- Tl (P63/mmc, hcp, for Ag, along a): diffusion prefactor D0 (experimental) 0.038 cm²/s
- Ni (dilute, for Ti): diffusion prefactor D0 (experimental) 0.86 cm²/s
- Ag0.725Cd0.275 (for Cd, 773 to 1173 K): diffusion prefactor D0 (experimental) 0.25 cm²/s
- Fe (Im-3m, α, bcc, interstitial impurity, for C): diffusion prefactor D0 (experimental) 0.004 cm²/s
- Ni0.9Cr0.1 (for Cr): diffusion prefactor D0 (experimental) 1.4 cm²/s
- Fe (α, dilute solution, for N, 373 to 873 K): diffusion prefactor D0 (experimental) 0.0066 cm²/s
- FeO (for Fe, 1048 to 1373 K): diffusion prefactor D0 (experimental) 0.00073 cm²/s
- Nb (impurity diffusion, for O): diffusion prefactor D0 (experimental) 0.021 cm²/s
- Si (for As, 1323 to 1623 K): diffusion prefactor D0 (experimental) 0.32 cm²/s
- Ag0.665Au0.134Pd0.204 (partial chemical diffusion coefficient, direct term, Ag as dependent component, for Au, 898 to 1313 K): diffusion prefactor D0 (experimental) 0.276 cm²/s
- Ni (for Ni): diffusion prefactor D0 (experimental) 2.9 cm²/s
- Pb (Fm-3m, fcc, for Pb): diffusion prefactor D0 (experimental) 1.4 cm²/s
- Fe (Im-3m, α, paramagnetic range, for Cu): diffusion prefactor D0 (experimental) 300 cm²/s
- Fe (Fm-3m, γ (fcc), for C): diffusion prefactor D0 (experimental) 0.25 cm²/s
- Ta (Im-3m, bcc, dilute limit, above 250 K, for H): diffusion prefactor D0 (experimental) 0.00042 cm²/s
- Ge (for Ge): diffusion prefactor D0 (experimental) 87 cm²/s
- Fe (Fm-3m, γ, fcc, for C): diffusion prefactor D0 (experimental) 0.07 cm²/s
- Cu (polycrystal, for Nb, 1080 to 1179 K): diffusion prefactor D0 (experimental) 2.04 cm²/s
- Si (substitutional, for Ge): diffusion prefactor D0 (experimental) 2500 cm²/s
- KBr (low-temperature range, from 673 K, for Br): diffusion prefactor D0 (experimental) 0.003 cm²/s
- Cu (Fm-3m, fcc, for Fe): diffusion prefactor D0 (experimental) 1.4 cm²/s
- La (polycrystal, for Au, 873 to 1073 K): diffusion prefactor D0 (experimental) 0.022 cm²/s
- Ag (infinite dilution, for Ru): diffusion prefactor D0 (experimental) 180 cm²/s
- Ag (fcc, for Zn): diffusion prefactor D0 (experimental) 0.54 cm²/s
- Mg (P63/mmc, hcp, for Mg, along c, 740 to 908 K): diffusion prefactor D0 (experimental) 1 cm²/s
- Zr (for Nb, 1167 to 1433 K): diffusion prefactor D0 (experimental) 0.000123 cm²/s
- Al (chemical diffusion, 1.0 at% Ag, for Ag, 773 to 868 K): diffusion prefactor D0 (experimental) 0.3 cm²/s
- Ni0.515Al0.485 (for Co, 1323 to 1623 K): diffusion prefactor D0 (experimental) 0.093 cm²/s
- KCl (for Hg, 722 to 832 K): diffusion prefactor D0 (experimental) 8.2e-05 cm²/s
- Ni (Fm-3m, fcc, 0-1.5 at.% W, for W, 1423 to 1523 K): diffusion prefactor D0 (experimental) 11.1 cm²/s
- CdTe (condition labelled II, undefined, for Cd, 923 to 1173 K): diffusion prefactor D0 (experimental) 15.8 cm²/s
- Mg2SiO4 (olivine, for Mg, along [001]): diffusion prefactor D0 (experimental) 1500 cm²/s